{"formula": "Pd (for H)", "source": "measured", "diffusion prefactor D0 [cm²/s]": 0.0053}
{"formula": "Be (P63/mmc, hcp, self-diffusion, for Be, along c)", "source": "measured", "diffusion prefactor D0 [cm²/s]": 0.68}
{"formula": "Fe (Fm-3m, polycrystal, γ, for Pd, 1373 to 1573 K)", "source": "measured", "diffusion prefactor D0 [cm²/s]": 0.41}
{"formula": "Au (for Ag)", "source": "measured", "diffusion prefactor D0 [cm²/s]": 0.029}
{"formula": "Li (polycrystal, purity listed as 92.5%, for Ag, 338 to 434 K)", "source": "measured", "diffusion prefactor D0 [cm²/s]": 0.37}
{"formula": "Cu0.834Sn0.166 (β, for Cu, 813 to 1008 K)", "source": "measured", "diffusion prefactor D0 [cm²/s]": 0.0083}
{"formula": "Pd0.4Ag0.6 (foil not annealed, for H)", "source": "measured", "diffusion prefactor D0 [cm²/s]": 0.001}
{"formula": "Fe0.83Cr0.17 (for Cr, 1073 to 1673 K)", "source": "measured", "diffusion prefactor D0 [cm²/s]": 0.19}
{"formula": "Si (for Ti)", "source": "measured", "diffusion prefactor D0 [cm²/s]": 0.015}
{"formula": "Ca5(PO4)3F (fluorapatite, chemical diffusion from silicate melt, direction-independent, for Sm, 1173 to 1523 K)", "source": "measured", "diffusion prefactor D0 [cm²/s]": 2.3e-06}
{"formula": "Si (for S, 1273 to 1503 K)", "source": "measured", "diffusion prefactor D0 [cm²/s]": 0.22}
{"formula": "Ni (dilute solution, for Au, 1173 to 1373 K)", "source": "measured", "diffusion prefactor D0 [cm²/s]": 2}
{"formula": "Si (for B)", "source": "measured", "diffusion prefactor D0 [cm²/s]": 1}
{"formula": "Co (self-diffusion, for Co)", "source": "measured", "diffusion prefactor D0 [cm²/s]": 0.83}
{"formula": "Al (for H, 573 to 673 K)", "source": "measured", "diffusion prefactor D0 [cm²/s]": 0.26}
{"formula": "Ti (β, for O, 1223 to 1688 K)", "source": "measured", "diffusion prefactor D0 [cm²/s]": 1.6}